Measured properties

Q: What refractive index has been measured for C (at 4300 nm, diamond)?
A: 2.4.

Task: give the experimental result for ZnS (film, visible region, approximate).
Answer: refractive index 2.35

Task: give the experimental result for Al2O3 (R-3c, at 589 nm, corundum, ruby, approximate, along c).
Answer: refractive index 1.761

Q: What refractive index has been measured for Ca5(PO4)3F (at 447 nm, fluorapatite, natural crystal, along c)?
A: 1.6462.

Q: What refractive index has been measured for CaTi2O4(OH)2 (at 589 nm, kassite, greatest principal value)?
A: 2.21.

Task: give the experimental result for KNO3 (at 589 nm, niter, greatest principal value).
Answer: refractive index 1.51

Task: give the experimental result for Ta2O5 (amorphous, film, at 500 nm, ion-beam sputtered, annealed at 300 C).
Answer: refractive index 2.125

Task: give the experimental result for CaCO3 (R-3c, at 1849 nm, calcite, in the basal plane).
Answer: refractive index 1.628

Q: What refractive index has been measured for CaCO3 (R-3c, at 1256 nm, calcite, in the basal plane, 291 K)?
A: 1.6388.

Q: What refractive index has been measured for ZrSiO4 (I41/amd, zircon, single value for birefringent crystal)?
A: 1.95.

Task: give the experimental result for Cs2PdCl4 (at 589 nm, along c).
Answer: refractive index 1.56

Q: What refractive index has been measured for GaPO4 (at 589 nm, quartz type)?
A: 1.603.